Reported measurements

As measured, Mo (approximate) is found to have a melting point of 2894 K. CuCl2 (crI) was studied experimentally, and its melting point equals 871 K. Ca (β) was studied experimentally, and its melting point equals 1112 K. MoBe12 was studied experimentally, and its melting point equals 1922 K. As measured, CsCl is found to have a melting point of 918.15 K. As measured, Cu2Se (Fm-3m, α) is found to have a melting point of 1398 K. As measured, K3NdI6 is found to have a melting point of 805 K. Si6Cl14 was studied experimentally, and its melting point equals 443 K. U was studied experimentally, and its melting point equals 1407 K. As measured, LiClO3 (I) is found to have a melting point of 402 K. As measured, Mo2C is found to have a melting point of 2839 K. H2 (solid) was studied experimentally, and its melting point equals 14.01 K.